Experimental results

Experiments find that Po has a density of 9.14 g/cm³.
Experiments find that Se3.7S4.3 (P2/c, γ-sulphur type) has a density of 3.32 g/cm³.
Experiment gives SrO2 (tetragonal) a density of 4.7 g/cm³.
Experiment gives B (near STP) a density of 2.46 g/cm³.
Experiments find that Y2Si2O7 (γ, theoretical density) has a density of 4.04 g/cm³.
Experiments find that Al3(PO4)2(OH)3(H2O)5 (wavellite, specific gravity, rounded) has a density of 2.3 g/cm³.
Experiment gives YAlO3 (Pnma) a density of 5.35 g/cm³.
Experiment gives As (Cmce, arsenolamprite, calculated from X-ray cell) a density of 5.577 g/cm³.
Experiment gives PuO2 a density of 11.44 g/cm³.
Experiment gives CuBiS2 (emplectite, specific gravity, 298 K) a density of 6.38 g/cm³.
Experiment gives ZnSe a density of 5.16 g/cm³.
Experiments find that Sn (white tin, 293 K) has a density of 7.3 g/cm³.
Experiment gives Sb2S3 a density of 4.56 g/cm³.
Experiments find that SiC (P63mc, 6H, 300 K) has a density of 3.24 g/cm³.
Experiments find that Fe2GeO4 (Fd-3m, spinel) has a density of 5.55 g/cm³.
Experiment gives CaCO3 (R-3c, calcite, specific gravity of mineral) a density of 2.71 g/cm³.
Experiments find that Li2SrGeS4 (tetragonal) has a density of 3.027 g/cm³.
Experiments find that Ne (solid) has a density of 1.51 g/cm³.
Experiment gives NaB5O8(H2O)5 (C2/c, sborgite, synthetic) a density of 1.713 g/cm³.
Experiment gives Sc2PbSe4 (orthorhombic, calculated from X-ray cell) a density of 5.9808 g/cm³.
Experiments find that BiF3 (Fm-3m, cubic D03 type) has a density of 8.73 g/cm³.
Experiments find that SrO (Fm-3m, halite type) has a density of 5.04 g/cm³.
Experiment gives Mg3AlBN4 (rhombohedral) a density of 2.58 g/cm³.
Experiments find that AlC4B40 (R-3m, approximate composition) has a density of 2.48 g/cm³.
Experiments find that Ac (α, fcc, 298 K) has a density of 10.07 g/cm³.
Experiment gives W0.95Re0.05 (296 K) a density of 19.57 g/cm³.
Experiment gives FeSi2 (Cmce, β) a density of 4.93 g/cm³.
Experiments find that H2O (ice VI, quenched, metastable at 1 atm, 98 K) has a density of 1.31 g/cm³.
Experiment gives Tl (rounded value, 298 K) a density of 11.9 g/cm³.
Experiments find that Fe3(PO4)2(H2O)8 (vivianite) has a density of 2.68 g/cm³.
Experiment gives InP (F-43m, zincblende, 300 K) a density of 4.81 g/cm³.
Experiment gives Mg3N2 (Ia-3, D5_3) a density of 2.712 g/cm³.